Reported measurements

## Pd3Sb (approximate)
Measured results
melting point: 1200 °C

## Na2Cr2O7 (after loss of water from dihydrate)
Measured results
melting point: 356 °C

## V2C (hexagonal close-packed)
Measured results
melting point: 2200 °C

## Ba(ClO3)2
Measured results
melting point: 414 °C